Values from experiment

## Zn2Cd3CoTe2O12 (cubic)
Measured results
unit cell: a = 12.55 Å

## ZrB2 (P6/mmm, AlB2 type, approximate)
Measured results
unit cell: a = 3.16 Å, c = 3.53 Å

## CeRu4Sn6 (I-42m, tetragonal)
Measured results
unit cell: a = 6.88 Å, c = 9.75 Å

## LuFe10Cr2 (I4/mmm, ThMn12 type)
Measured results
unit cell: a = 8.41 Å, c = 4.74 Å